Laboratory data

Experiments find that WC (microhardness, load-dependent, approximate guide value) has a Vickers hardness of 2400 kgf/mm².
Experiment gives Cu0.787Ni0.213 (annealed) a Vickers hardness of 80 kgf/mm².
Experiment gives Cr (annealed) a Vickers hardness of 110 kgf/mm².
Experiments find that Pt (fcc) has a Vickers hardness of 40 kgf/mm².
Experiment gives WSi2 (tetragonal, HV 0.1) a Vickers hardness of 1090 kgf/mm².
Experiments find that Mo2B (ceramic, tetragonal) has a Vickers hardness of 1600 kgf/mm².
Experiments find that Ni0.823W0.177 (film, nanocrystalline, 6.8 nm grains, as electrodeposited, 298 K) has a Vickers hardness of 558 kgf/mm².
Experiments find that Mg (polycrystal, hot-extruded, 0.78% porosity) has a Vickers hardness of 54 kgf/mm².
Experiments find that NiAs (P63/mmc, niccolite, natural mineral, mean of range 308-533) has a Vickers hardness of 419 kgf/mm².
Experiment gives SiC (ceramic, beta, 500 g load, sintered with B and C, near full density) a Vickers hardness of 2800 kgf/mm².
Experiment gives TiZrHf (hcp) a Vickers hardness of 211 kgf/mm².
Experiments find that Mo0.9889Os0.0111 (77 K) has a Vickers hardness of 349 kgf/mm².
Experiments find that Al2O3 (film, plasma-sprayed coating, some porosity, 0.2 kgf load) has a Vickers hardness of 780 kgf/mm².
Experiment gives Rh (annealed, approximate guide value) a Vickers hardness of 110 kgf/mm².
Experiment gives WC ((1010) face, hexagonal) a Vickers hardness of 1300 kgf/mm².
Experiment gives Mo0.921Ta0.079 (186 K) a Vickers hardness of 347 kgf/mm².
Experiment gives Os (P63/mmc, hcp, annealed, 298 K) a Vickers hardness of 350 kgf/mm².
Experiments find that Rh (polycrystal, annealed, commercial purity) has a Vickers hardness of 120 kgf/mm².
Experiment gives Mo0.924Pt0.076 (300 K) a Vickers hardness of 855 kgf/mm².
Experiment gives WC (hexagonal, prism faces) a Vickers hardness of 1300 kgf/mm².
Experiments find that BaF2 ((111) face) has a Vickers hardness of 149 kgf/mm².
Experiment gives Ta0.98O0.02 (oxygen dissolved in annealed tantalum) a Vickers hardness of 440 kgf/mm².
Experiment gives WC a Vickers hardness of 2180 kgf/mm².
Experiment gives BN (cubic) a Vickers hardness of 6500 kgf/mm².